Experimental results

Task: give the experimental result for Na2Pt(OH)6 (P-31m, Li2Pt(OH)6 type).
Answer: unit cell a = 5.83 Å, c = 4.75 Å

Task: give the experimental result for SmVO4 (I41/amd).
Answer: unit cell a = 7.27 Å, c = 6.39 Å

Q: What unit cell has been measured for Na0.49Ca0.51Al1.51Si2.49O8 (low plagioclase (labradorite))?
A: a = 8.18 Å, b = 12.86 Å, c = 7.11 Å.

Q: What unit cell has been measured for LaFe6Al7 (Fm-3c, NaZn13 type)?
A: a = 11.97 Å.

Task: give the experimental result for TbS (cubic).
Answer: unit cell a = 5.52 Å

Task: give the experimental result for Al2(WO4)3 (orthorhombic).
Answer: unit cell a = 9.1 Å, b = 12.58 Å, c = 9.06 Å

Q: What unit cell has been measured for SO3 (γ)?
A: a = 5.2 Å, b = 10.8 Å, c = 12.4 Å.

Task: give the experimental result for PbTiO3 (Pm-3m, cubic perovskite).
Answer: unit cell a = 3.97 Å

Q: What unit cell has been measured for UN2 (cF12)?
A: a = 5.32 Å.

Task: give the experimental result for Mg3Al2Si3O12 (pyrope, garnet, 296 K).
Answer: unit cell a = 11.45 Å

Task: give the experimental result for TaB2 (hexagonal).
Answer: unit cell a = 3.08 Å

Task: give the experimental result for InAs0.6P0.4.
Answer: unit cell a = 5.99 Å

Q: What unit cell has been measured for DyCo2B2 (I4/mmm, 298 K)?
A: c = 9.33 Å.

Q: What unit cell has been measured for Pb0.8Sn0.2Se (298 K)?
A: a = 6.06 Å.

Q: What unit cell has been measured for YCu2In (Fm-3m, MnCu2Al type)?
A: a = 6.6 Å.

Task: give the experimental result for Ni5Cd21 (γ-brass).
Answer: unit cell a = 9.78 Å